formula	thermal conductivity (measured) [W/(m K)]
CaLa4(SiO4)3O (along c)	1.9
Tc (600 K)	50
Fe2V0.9Zr0.1Al0.8Si0.2 (Heusler, total)	10
SiO2 (amorphous, film, TEOS-deposited oxide)	1.1
Cd (pure, 373 K)	89.91
Au (film, plating)	292
TiC (293 K)	24.28
Sc (polycrystal, hexagonal, 298 K)	14.7
Si (573 K)	65
Al2O3 (ceramic, 773 K)	11.1
LaFe11.05Co0.94Si1.01 (298 K)	8.9
Au (fcc)	289
NaBr (sample pressed at 8000 atm, 83 K)	5
Cd (273 K)	102
Sr (293 K)	30.7
BeO (ceramic, unirradiated, 293 K)	210
TaN (hexagonal)	8.58
Sn (polycrystal, 99.8% minimum purity, 293 K)	64
AlN (ceramic, sintered with Y2O3 24 h at 1900 C, no grain boundary phase left, 0.04 wt% O, 293 K)	254
Cd3As2 (298 K)	11
U (873 K)	40.6
ZnS (F-43m, sphalerite)	25.1
Nb (Im-3m, bcc, 99.95% pure, 873 K)	65.2
BN (film, hexagonal, suspended, 5 layers, organic surface residue, in the basal plane, 300 K)	250